{"formula": "GdCa4O(BO3)3 (along b, 403 K)", "source": "measured", "thermal conductivity [W/(m K)]": 1.2}
{"formula": "Al2O3 (ceramic, commercial 99.7% alumina)", "source": "measured", "thermal conductivity [W/(m K)]": 26}
{"formula": "BeO (ceramic, made from nanoscale high-purity powder, bulk density above 2.90 g/cm3, 298 K)", "source": "measured", "thermal conductivity [W/(m K)]": 233}
{"formula": "Ni (99.98% pure, 294 K)", "source": "measured", "thermal conductivity [W/(m K)]": 86}
{"formula": "Cu0.9555Sn0.0445 (polycrystal, 8 wt% Sn)", "source": "measured", "thermal conductivity [W/(m K)]": 63}
{"formula": "Ag (Fm-3m, 500 K)", "source": "measured", "thermal conductivity [W/(m K)]": 413}
{"formula": "LiF (150 K)", "source": "measured", "thermal conductivity [W/(m K)]": 42}
{"formula": "CdGeAs2", "source": "measured", "thermal conductivity [W/(m K)]": 4.2}
{"formula": "W (1273 K)", "source": "measured", "thermal conductivity [W/(m K)]": 126}
{"formula": "Cu0.706Zn0.294 (600 K)", "source": "measured", "thermal conductivity [W/(m K)]": 149}
{"formula": "Al2O3 (corundum)", "source": "measured", "thermal conductivity [W/(m K)]": 40}
{"formula": "LiH (polycrystal, pressed sample, 95% pure, in hydrogen, 623 K)", "source": "measured", "thermal conductivity [W/(m K)]": 4.9}
{"formula": "ZnSb (80 K)", "source": "measured", "thermal conductivity [W/(m K)]": 12}
{"formula": "CuInTe2 (I-42d, chalcopyrite, 298 K)", "source": "measured", "thermal conductivity [W/(m K)]": 5.8}
{"formula": "Au (1300 K)", "source": "measured", "thermal conductivity [W/(m K)]": 257}
{"formula": "Si3N4 (ceramic, hot-pressed, average of commercial grades)", "source": "measured", "thermal conductivity [W/(m K)]": 30}
{"formula": "U (573 K)", "source": "measured", "thermal conductivity [W/(m K)]": 34}
{"formula": "YBa2Cu3O7 (melt-textured, along c, 295 K)", "source": "measured", "thermal conductivity [W/(m K)]": 2.8}
{"formula": "Al (99.5% pure, 293 K)", "source": "measured", "thermal conductivity [W/(m K)]": 204}
{"formula": "Mg2SiO4 (forsterite, average over directions)", "source": "measured", "thermal conductivity [W/(m K)]": 5.1}
{"formula": "Bi2Te3 (rhombohedral, lattice part, 300 K)", "source": "measured", "thermal conductivity [W/(m K)]": 1.4}
{"formula": "Ru (573 K)", "source": "measured", "thermal conductivity [W/(m K)]": 117}
{"formula": "Si (300 K)", "source": "measured", "thermal conductivity [W/(m K)]": 139}
{"formula": "CrB2 (2300 K)", "source": "measured", "thermal conductivity [W/(m K)]": 55}